In the laboratory, K0.26WO3 (P63, hexagonal tungsten bronze, shortest W-O distance, for W-O) shows a bond length of 1.835 Å.

In the laboratory, YbB6 (Pm-3m, CaB6 type, for Yb-B) shows a bond length of 3.049 Å.

According to lab measurements, In2Se3 (wurtzite type, for In-Se) has a bond length of 2.51 Å.

According to lab measurements, TeSb2F14 (mean within TeF3 cation, for Te-F) has a bond length of 1.84 Å.

In the laboratory, RuAs2 (loellingite, four of the six metal-anion bonds, for Ru-As, 298 K) shows a bond length of 2.468 Å.

In the laboratory, UO2(NO3)2(H2O)6 (water 1, H1, for O-H) shows a bond length of 0.97 Å.

According to lab measurements, Sr (α, fcc, for Sr-Sr, 298 K) has a bond length of 4.302 Å.

According to lab measurements, O2 (γ, for O-O) has a bond length of 1.22 Å.